Experimental results

Researchers measured SbF5 (relative to 121Sb in SnO2, for Sb, 77 K) and found that its isomer shift is 2.23 mm/s.
Researchers measured SbSI (relative to SnO2, for Sb, 77 K) and found that its isomer shift is -14.2 mm/s.
When Se (dilute 197Au impurity in the host lattice, against metallic gold, for Au) is measured, the isomer shift is 1.8 mm/s.
When KIO4 (relative to I in ZnTe, 127I, for I, 4.2 K) is measured, the isomer shift is 0.7 mm/s.
Researchers measured Ni0.53Fe2.43O4 (spinel, against Fe metal; octahedral Fe3+ sextet, for Fe, 285 K) and found that its isomer shift is 0.32 mm/s.
When Cr0.5Zn0.5Fe2O4 (Fd-3m, spinel, against metallic iron, tetrahedral A site, for Fe, 298 K) is measured, the isomer shift is 0.149 mm/s.
When Fe9O3(Si6O17)(OH)5 (P21/c, deerite, vs alpha-Fe; Fe2+-Fe3+ electron exchange doublet; natural sample, minor Mg, Al, for Fe, 375 K) is measured, the isomer shift is 0.63 mm/s.
When FeC0.0683 (Fm-3m, austenite, vs alpha-Fe at room temperature; Fe with one nearest C (ordered-model fit), for Fe) is measured, the isomer shift is -0.007 mm/s.
Researchers measured Au (against Pt metal source, for Au) and found that its isomer shift is -1.22 mm/s.
Researchers measured Ir (dilute 57Co/57Fe impurity in host, against iron metal at room temperature, for Fe) and found that its isomer shift is 0.215 mm/s.
When Ti0.959Fe0.041 (powder, β, against Co-57 in stainless steel source at 20 C, for Fe, 1173 K) is measured, the isomer shift is -0.62 mm/s.
When K4Fe(CN)6(H2O)3 (against 310 stainless steel, for Fe, 298 K) is measured, the isomer shift is 0.083 mm/s.
When SnO (red, against SnO2, for Sn, 77 K) is measured, the isomer shift is 2.6 mm/s.
Researchers measured KMg1.6Fe1.2Mn0.1Ti0.1AlSi3O10(OH)2 (mica, against Fe metal; octahedral Fe2+, 33% of area, for Fe, 298 K) and found that its isomer shift is 1.06 mm/s.
When Sn (β, relative to BaSnO3, 4a site, second study, for Sn, 298 K) is measured, the isomer shift is 2.56 mm/s.
Researchers measured Eu0.67MoO4 (scheelite type, Eu(III) site, relative to EuF3, for Eu) and found that its isomer shift is 0.7 mm/s.
Researchers measured Eu3O4 (151Eu, Eu2+, against Eu2O3, for Eu, 298 K) and found that its isomer shift is -12.6 mm/s.
Researchers measured FeCl3 (against stainless steel source at room temperature, for Fe, 77 K) and found that its isomer shift is 0.65 mm/s.
When XeF4 (solid, relative to Xe, for Xe, 4.2 K) is measured, the isomer shift is 0.4 mm/s.
When SrFeO2.9 (tetragonally distorted perovskite, relative to source in Cu at room temperature; second of two Fe sites, for Fe, 4 K) is measured, the isomer shift is 0.08 mm/s.
When Fe3O4 (film, magnetite, against alpha-Fe, higher-field sextet, sample C1, for Fe, 298 K) is measured, the isomer shift is 0.32 mm/s.
When Ta (against W source at 300 K, for Ta) is measured, the isomer shift is 0.9 mm/s.
Researchers measured Sn (β, 119Sn, relative to SnO2, for Sn) and found that its isomer shift is 2.54 mm/s.
When Fe0.35V2O5 (C2/m, powder, θ, relative to metallic iron, first of two doublets, for Fe, 293 K) is measured, the isomer shift is 0.23 mm/s.